Reported measurements

composition	Knoop hardness (lab-measured) [kgf/mm²]
TiSi2 (100 g load)	618
CdTe (298 K)	45
WC (hexagonal, load 0.05 kgf)	2350
ZnTe (zincblende, 300 K)	130